What is the energy gap of FeS? It is approximately 0.1 eV.

For Y₂Fe₁₄B, the energy gap is zero.

The energy gap of PtFe is 0 eV, as it is metallic.

The accepted value for the energy gap of Fe₂GeS₄ is approximately 1.36 eV.